NbRuSi is metallic, so its band gap is 0 eV.

Nb3As is metallic, so its band gap is 0 eV.